Laboratory data

compound	Young's modulus (experimental) [GPa]
Hf0.25Zr0.75NiSn0.99Sb0.01 (polycrystal, half-Heusler)	186
SiO2 (amorphous, at 273 or 293 K)	70
ZrO2 (ceramic, density 6030 kg/m3)	218
SiO2 (quartz, 298 K)	100
BeO (ceramic, 3-7% porosity)	310
Cu0.53Ni0.47 (nominal 55Cu-45Ni by weight)	170
ZrO2 (polycrystal, monoclinic, 298 K)	244
Ti (P63/mmc, α, 293 K)	107
ZrB2 (ceramic, about 99% dense, 298 K)	491
Pt (face-centered cubic)	171
MgAl2O4 (Fd-3m, ceramic, spinel, 5% porosity)	238
Al84La6Ni10 (amorphous)	84
KAlSi3O8 (orthoclase)	64
Ca (Fm-3m, FCC, 298 K)	21
Ni	211
Ru	485